Reported measurements

| formula | unit cell, lab-measured |
|---|---|
| LaF3 (hexagonal, small hexagonal subcell) | a = 4.148 Å |
| Ho4S3(Si2O7) (tetragonal) | a = 11.66 Å, c = 13.558 Å |
| FeY6Si2Se14 (hexagonal) | a = 10.197 Å, c = 5.98 Å |
| NaAl3(SO4)2(OH)6 (natroalunite) | a = 6.974 Å, c = 16.69 Å |
| Fe0.475Ti0.525 (Pm-3m, powder, CsCl type, Ti-rich limit of single-phase range, composition approximate, 293 K) | a = 2.978 Å |
| Ba1.79Na0.89K0.06Ca0.03Fe0.18Al4.69Si11.25O32(H2O)12.8 (harmotome) | a = 9.847 Å, b = 14.102 Å, c = 8.684 Å |
| UPt (CrB type) | a = 3.721 Å, b = 10.772 Å, c = 4.41 Å |
| EuNiO3 (orthorhombic) | a = 5.293 Å, b = 5.466 Å, c = 7.542 Å |
| Pu2O2S (P-3m1, Ce2O3 type) | a = 3.926 Å, c = 6.769 Å |
| Pb (Fm-3m, fcc (A1), 99.99% purity, 293 K) | a = 4.95 Å |
| Cs(VO)Al(PO4)2(H2O) | a = 8.014 Å, b = 8.088 Å, c = 14.141 Å |
| YBa2Cu3O7 (film, well crystalline layer near substrate, electron beam co-evaporated) | c = 11.74 Å |